Experimental results

Q: What thermal conductivity has been measured for Zr (400 K)?
A: 0.22 W/(cm K).

Q: What thermal conductivity has been measured for NbC (ceramic, hot-pressed, density 7.62 g/cm3, 554.8 K)?
A: 0.32 W/(cm K).

Q: What thermal conductivity has been measured for Be3Al2Si6O18 (P6/mcc, beryl, golden beryl variety, along c, 319 K)?
A: 0.038 W/(cm K).

Q: What thermal conductivity has been measured for Mo (purity at least 99.9%, 300 K)?
A: 1.4 W/(cm K).

Task: give the experimental result for Fe3O4 (magnetite, annealed, vacancy concentration 2e17 cm-3, 303.67 K).
Answer: thermal conductivity 0.07 W/(cm K)

Q: What thermal conductivity has been measured for Cu (80 K)?
A: 5.7 W/(cm K).

Task: give the experimental result for Se (amorphous, 273.2 K).
Answer: thermal conductivity 0.0043 W/(cm K)

Task: give the experimental result for C (Fd-3m, diamond, type IIb, p-type, 100 K).
Answer: thermal conductivity 100 W/(cm K)

Task: give the experimental result for Tl (273 K).
Answer: thermal conductivity 0.5 W/(cm K)

Task: give the experimental result for Sn (normal state, 2 K).
Answer: thermal conductivity 34 W/(cm K)

Q: What thermal conductivity has been measured for CaCO3 (R-3c, calcite, along c, 83 K)?
A: 0.25 W/(cm K).

Q: What thermal conductivity has been measured for PbTe (lattice part, 300 K)?
A: 0.022 W/(cm K).

Q: What thermal conductivity has been measured for Si (300 K)?
A: 1.6 W/(cm K).

Task: give the experimental result for TiC (ceramic, specific gravity 4.5, 293 K).
Answer: thermal conductivity 0.3 W/(cm K)

Q: What thermal conductivity has been measured for Ge (p-type, acceptor concentration about 1e14 cm-3, 4 K)?
A: 8 W/(cm K).

Q: What thermal conductivity has been measured for Pt?
A: 0.68 W/(cm K).

Q: What thermal conductivity has been measured for Ga0.33In0.67Sb (polycrystal, n- or p-type, Te or Zn doped, 700 K)?
A: 0.037 W/(cm K).

Task: give the experimental result for Mg (high-purity specimen, 600 K).
Answer: thermal conductivity 1.5 W/(cm K)

Q: What thermal conductivity has been measured for Al2O3 (polycrystal, 98% dense, 99.5% pure, 300 K)?
A: 0.36 W/(cm K).